Experimental results

Experiments find that C (P63/mmc, at 600 nm, graphite, minimum) has a reflectance of 7 %.
Experiments find that BeO (at 13300 nm, reststrahlen peak maximum, 298 K) has a reflectance of 95 %.
Experiments find that Pb13CuSb7S24 (Pmn21, at 400 nm, R1 of bireflectance pair, polished section) has a reflectance of 38.5 %.
Experiments find that FeS2 (Pa-3, at 470 nm, pyrite) has a reflectance of 45.6 %.
Experiment gives Pd4Sb3 (at 546 nm, ungavaite, R1, in air) a reflectance of 55.6 %.
Experiment gives Al (film, at 578 nm) a reflectance of 91.5 %.
Experiments find that Cu5FeS4 (at 420 nm, bornite) has a reflectance of 19 %.
Experiments find that Pd3Pb2 (P63/mmc, at 660 nm, plumbopalladinite, NiAs type, Rg, greater principal reflectance, natural mineral) has a reflectance of 62.6 %.
Experiment gives InSb (F-43m, at 2070 nm, zincblende) a reflectance of 36.4 %.
Experiment gives Cu3AsS4 (I-42m, at 400 nm, tetragonal, R2 of anisotropic section) a reflectance of 29.2 %.
Experiment gives Ge (at 10600 nm, typical value, 298 K) a reflectance of 36 %.
Experiment gives NiSb (P63/mmc, at 470 nm, breithauptite, R'e, apparent extraordinary ray, along c) a reflectance of 37.4 %.
Experiments find that Bi2S3 (bismuthinite, white light (3050 K source), relative to pyrite 54.5%, mean over orientations, 298 K) has a reflectance of 45.4 %.
Experiments find that Cu5Te3 (at 400 nm, weissite, R2, higher of the bireflectance pair) has a reflectance of 41.6 %.
Experiment gives TiN0.6C0.4 (at 650 nm) a reflectance of 49 %.
Experiments find that W (at 308 nm) has a reflectance of 44.9 %.
Experiment gives Pd4Sb3 (at 589 nm, ungavaite, R1, in air) a reflectance of 57.9 %.
Experiments find that Fe3S4 (Fd-3m, at 700 nm, greigite, polished section, natural mineral) has a reflectance of 36.3 %.
Experiment gives Ni (at 385 nm, polished mirror) a reflectance of 49.6 %.
Experiment gives MoS2 (at 1000 nm, molybdenite, in air, unpolarised, mean over grains of varied orientation in polished ore) a reflectance of 26.1 %.
Experiments find that InAs (at 10000 nm) has a reflectance of 30 %.
Experiment gives Sb2S2O (at 546 nm, kermesite, along b) a reflectance of 30.5 %.
Experiments find that Pt (at 10000 nm, largest of several measurements, 300 K) has a reflectance of 97 %.
Experiment gives Fe2O3 (at 600 nm, hematite, minimum) a reflectance of 25 %.
Experiment gives NiSbS (P213, at 400 nm, ullmannite) a reflectance of 52 %.
Experiment gives ZnS (P63mc, wurtzite) a reflectance of 19 %.
Experiments find that Ag2Te (at 580 nm, hessite, Rp, lower principal reflectance) has a reflectance of 37.8 %.
Experiment gives ZnO (at 10000 nm) a reflectance of 8.1 %.
Experiment gives Ag (film, at 8000 nm, evaporated film) a reflectance of 98.9 %.
Experiment gives V2TiO5 (at 589 nm, berdesinskiite, lower value of bireflectance pair) a reflectance of 20.1 %.
Experiment gives Al (film, at 850 nm, approximate, reflectance minimum) a reflectance of 86 %.
Experiment gives C (at 589 nm, graphite, minimum over orientations, anisotropic) a reflectance of 5 %.